Reported measurements

## TiC (298 K)
Measured results
thermal conductivity: 22 W/(m K)

## CeO2 (ceramic, bulk density 6.20 g/cm3, 422 K)
Measured results
thermal conductivity: 9 W/(m K)

## Pt (polycrystal, 200 K)
Measured results
thermal conductivity: 72 W/(m K)

## GaAs (220 K)
Measured results
thermal conductivity: 81 W/(m K)

## Nd1.85Ce0.15CuO4 (in the basal plane, 300 K)
Measured results
thermal conductivity: 25 W/(m K)

## Si (298 K)
Measured results
thermal conductivity: 149 W/(m K)

## Al (99% pure, 291 K)
Measured results
thermal conductivity: 211 W/(m K)

## Rh (Fm-3m, fcc, 300 K)
Measured results
thermal conductivity: 150 W/(m K)

## Al2O3 (highest-purity specimen, 100 K)
Measured results
thermal conductivity: 125 W/(m K)

## PbS (natural, 1.48e17 cm-3 at 300 K, 300 K)
Measured results
thermal conductivity: 2.6 W/(m K)

## BeO (ceramic, 99.9% BeO)
Measured results
thermal conductivity: 280 W/(m K)

## BeO (ceramic, sintered, 3.5% porosity, 473 K)
Measured results
thermal conductivity: 155 W/(m K)